Reported measurements

MgO (298 K) by measurement -> standard entropy 27.9 J/(mol K)
BaH2 (298 K) by measurement -> standard entropy 67 J/(mol K)
NaF (298 K) by measurement -> standard entropy 51.11 J/(mol K)
CdBr2 (R-3m, C19, 298.15 K) by measurement -> standard entropy 137.24 J/(mol K)